Researchers measured SiO2 (298 K) and found that its formation enthalpy is -211 kcal/mol.